Laboratory data

composition & method & refractive index \\
\hline
CsI (at 633 nm) & experiment & 1.781 \\
CaLa2S4 (long-wavelength electronic limit n_inf, extrapolated) & experiment & 2.6 \\
Fe3(AsO4)2(H2O)8 (at 589 nm, symplesite, least principal value) & experiment & 1.635 \\
SrF2 (at 750 nm, cubic) & experiment & 1.435 \\
Na2MgAlF7 (Imma, at 589 nm, weberite, least principal value) & experiment & 1.346 \\
SiO2 (amorphous, film, typical average for coatings) & experiment & 1.46 \\
K2La(NO3)5(H2O)2 (at 1050 nm, middle principal value) & experiment & 1.5269 \\
NaAl(SiO3)2 (at 589 nm, jadeite, least principal value) & experiment & 1.666 \\
ZnCO3 (R-3c, at 589 nm, smithsonite, relative to air, along c) & experiment & 1.6177 \\
KNbO3 (at 632.8 nm, mm2, along c) & experiment & 2.1687 \\
HgS (at 589 nm, cinnabar, in the basal plane) & experiment & 2.913 \\
K3Cr(CN)6 (at 589 nm, greatest principal value, 298 K) & experiment & 1.5373 \\
TiO2 (film, at 800 nm, substrate at 350 C) & experiment & 2.41 \\
KNd(SO4)2(H2O) (P21/c, at 591 nm, greatest principal value, 298 K) & experiment & 1.602 \\
MgS (at 589 nm, cubic, 298 K) & experiment & 2.271 \\
NaBH4 (Fm-3m, face-centred cubic) & experiment & 1.547 \\